Reported measurements

When TiO2 (rutile) is measured, the Vickers hardness is 1139 kgf/mm². When Cu3Sn (298 K) is measured, the Vickers hardness is 343 kgf/mm². Researchers measured C (P63/mmc, graphite, mean of a range, natural mineral) and found that its Vickers hardness is 9 kgf/mm². Researchers measured NiFe2O4 (trevorite) and found that its Vickers hardness is 773 kgf/mm². Researchers measured FeO(OH) (lepidocrocite (γ), mean of 100, 200 and 300 g loads) and found that its Vickers hardness is 402 kgf/mm². Researchers measured CuO (tenorite) and found that its Vickers hardness is 236 kgf/mm². Researchers measured Ir0.39Al0.51Co0.1 (Pm-3m, polycrystal, B2, average, nominal composition, reactive hot pressed, some small voids) and found that its Vickers hardness is 771 kgf/mm². Researchers measured PuC (Fm-3m, NaCl type) and found that its Vickers hardness is 600 kgf/mm². Researchers measured ZrO2 (1073 K) and found that its Vickers hardness is 350 kgf/mm². Researchers measured Mo0.66Re0.34 (polycrystal, as cast, 50 wt% Re alloy) and found that its Vickers hardness is 300 kgf/mm². Researchers measured Al2O3 (ceramic, engineering ceramic, not fully dense (3.7 g/cm3)) and found that its Vickers hardness is 2000 kgf/mm². When In (approximate) is measured, the Vickers hardness is 1 kgf/mm².